Laboratory data

| formula | unit cell, measured |
|---|---|
| Ni5P2 (LT) | a = 6.617 Å, c = 12.245 Å |
| LiZnVO4 (spinel, high-pressure form) | a = 8.31 Å |
| HoCo2B2 (I4/mmm, 298 K) | c = 9.245 Å |
| MoOCl2 (monoclinic cell) | a = 12.77 Å, b = 3.759 Å, c = 6.54 Å |
| (NH4)2Mg(MoO4)2(H2O)2 (kröhnkite type) | a = 6.821 Å, b = 14.124 Å, c = 5.879 Å |
| NaCrS2 (F5_1) | c = 19.57 Å |
| YbC2 (I4/mmm, CaC2 type, tetragonal) | c = 6.109 Å |
| KNbF6 (tetragonal) | a = 5.18 Å, c = 10.05 Å |
| Rh13Sc57 (Pm-3, ordered, annealed at 1213 to 1163 K) | a = 14.405 Å |
| W0.75Re0.25 (Im-3m, A2 (bcc)) | a = 3.144 Å |
| NiS (β, hexagonal) | a = 9.62 Å |
| SrAl3(PO4)(PO3OH)(OH)6 (goyazite) | c = 16.65 Å |
| CeYb3S6 (monoclinic, unique axis c (gamma angle given)) | b = 11.16 Å |
| VH1.93 (cubic) | a = 4.26 Å |
| WO3 (γ (monoclinic), phase stable 17 to 320 C) | a = 7.301 Å, b = 7.538 Å, c = 7.689 Å |
| Sn2S3 (ottemanite, synthetic) | a = 8.79 Å, b = 14.02 Å, c = 3.74 Å |
| La5Si3O12N (P63/m) | a = 9.705 Å, c = 7.255 Å |
| Dy2Ti2O7 (Fd-3m, pyrochlore) | a = 10.106 Å |
| DyFeO3 (orthorhombic, Pnma setting) | a = 5.596 Å, b = 7.629 Å, c = 5.301 Å |
| Gd2CoGa8 (P4/mmm, Ho2CoGa8 type) | a = 4.259 Å, c = 11.11 Å |
| Ga1.2In0.8Se3 (zincblende type, after heating above 1100 K and slow cooling) | a = 5.548 Å |
| NaMnF3 (orthorhombic perovskite) | a = 5.57 Å, b = 5.74 Å, c = 7.99 Å |
| TlInS2 (R-3m, α-NaFeO2 type, normal conditions, quenched high-pressure phase) | a = 3.83 Å, c = 22.23 Å |
| BiCl3 (orthorhombic) | a = 7.641 Å, b = 9.172 Å, c = 6.291 Å |